Values from experiment

- GeTe (rhombohedral, low-temperature, experimental density): density (lab-measured) 6.2 g/cm³
- CaMgSi2O6 (diopside, typical natural mineral): density (lab-measured) 3.29 g/cm³